By experiment, one obtains for CdSe (P63mc, wurtzite, in the basal plane) an electronic permittivity of 5.96. Measurements on NaI (Fm-3m, NaCl type) yield an electronic permittivity of 2.93.